formula & method & heat capacity [J/(mol K)] \\
\hline
Ru (hcp) & experiment & 23.32 \\
Si3N4 (ceramic) & experiment & 92.4 \\